formula	refractive index (measured)
KCl (Fm-3m, at 670.82 nm, sylvite, in air)	1.4867
MgO (extrapolated to infinite wavelength)	1.718
K2S2O6 (P321, at 589 nm, K1_1 type, in the basal plane)	1.455
CsBr (at 600 nm)	1.6958
Mg3Al2Si3O12 (Ia-3d, at 589 nm, garnet)	1.714
BeAl2O4 (at 589 nm, chrysoberyl, synthetic alexandrite, Cr-bearing, greatest principal value)	1.755
CaF2 (Fm-3m, at 656.3 nm, fluorite, relative to air, 291 K)	1.4325
CaMg(CO3)2 (at 589 nm, dolomite, natural crystal, along c)	1.5095
Mn(OH)2 (at 589 nm, pyrochroite, in the basal plane, 298 K)	1.723
Fe2(SO4)3(H2O)9 (at 671 nm, coquimbite, in the basal plane)	1.5376
KHSO4 (Pbca, at 589 nm, mercallite, least principal value)	1.445
InAs (at 10000 nm, cubic)	3.42